Mn (powder, 3p, C 1s at 284 eV, for Mn) was studied experimentally, and its core-level binding energy equals 47.4 eV.
HgS (red, 2p3/2, ref Au 4f7/2 84.0 eV, for S) was studied experimentally, and its core-level binding energy equals 161.4 eV.
As measured, TiO2 (2p1/2, for Ti) is found to have a core-level binding energy of 464.1 eV.
As measured, Cu2ZnSnS4 (film, 2p3/2, electrodeposited and sulfurized film, for Cu) is found to have a core-level binding energy of 932.6 eV.
P (2s, for P) was studied experimentally, and its core-level binding energy equals 189 eV.
As measured, TmSb (4f, final state 2L17/2, relative to Fermi level, for Tm) is found to have a core-level binding energy of 11.2 eV.
As measured, Ba0.9Ce0.1MnO3 (powder, 2H hexagonal perovskite, Mn 2p3/2, Mn(IV) component; minor secondary phases present, for Mn) is found to have a core-level binding energy of 642.4 eV.
K2SiF6 (powder, 2p3/2, relative to vacuum, charging-corrected with C 1s = 290.0 eV, for K) was studied experimentally, and its core-level binding energy equals 298.8 eV.
W (3p3/2, for W) was studied experimentally, and its core-level binding energy equals 2281 eV.
As measured, B (1s, relative to Fermi level, for B) is found to have a core-level binding energy of 188 eV.
As measured, CuInS2 (film, 2p, etched film, for S) is found to have a core-level binding energy of 161.3 eV.
Zr0.65Ti0.35O2 (film, 2p3/2, for Ti) was studied experimentally, and its core-level binding energy equals 457 eV.
Pb (4p3/2, for Pb) was studied experimentally, and its core-level binding energy equals 643.4 eV.
As measured, In (4s, for In) is found to have a core-level binding energy of 122.7 eV.
As measured, Yb2O3 (4d, for Yb) is found to have a core-level binding energy of 185.2 eV.
As measured, Ni (M2 edge (3p1/2), for Ni) is found to have a core-level binding energy of 68 eV.
U (5p3/2, relative to Fermi level, for U) was studied experimentally, and its core-level binding energy equals 195 eV.
Bi2Se3 (film, rhombohedral, 3d3/2, for Se) was studied experimentally, and its core-level binding energy equals 54.5 eV.
PtAl (4f7/2, for Pt) was studied experimentally, and its core-level binding energy equals 71.6 eV.
As measured, Al2O3 ((11-20) face, O 1s, oxide component, take-off angle 75 deg, C 1s at 284.8 eV, for O) is found to have a core-level binding energy of 531.2 eV.
As measured, K3V(NO)(CN)5 (N 1s, NO group, for N) is found to have a core-level binding energy of 400.6 eV.
La2O3 (La 3d5/2, cleaned surface, for La) was studied experimentally, and its core-level binding energy equals 833.7 eV.
As measured, K3Cr(NO)(CN)5 (N 1s, nitrosyl nitrogen, for N) is found to have a core-level binding energy of 400.7 eV.
As measured, Fe2O3 (α, 2p3/2, for Fe) is found to have a core-level binding energy of 710.8 eV.
As measured, Sr (3p1/2, for Sr) is found to have a core-level binding energy of 280 eV.
Cr (Cr 2p3/2, component peak on worn CrMoN film surface, for Cr) was studied experimentally, and its core-level binding energy equals 574.3 eV.
As measured, CuSO4 (2p3/2, anhydrous, for Cu) is found to have a core-level binding energy of 933.3 eV.
Sb (4d5/2, for Sb) was studied experimentally, and its core-level binding energy equals 32 eV.
K3Mn(CN)6 (3s, for Mn) was studied experimentally, and its core-level binding energy equals 85 eV.
RuO2 (1s, for O) was studied experimentally, and its core-level binding energy equals 529.4 eV.
As measured, K3Cr(SCN)6 (2p3/2, for Cr) is found to have a core-level binding energy of 577.7 eV.
As measured, MnO2 (3s, high-energy multiplet component, for Mn) is found to have a core-level binding energy of 88.4 eV.